Laboratory data

composition	saturation magnetisation (lab-measured) [T]
Co (γ)	1.759
Fe2O3 (maghemite (γ), bulk)	0.489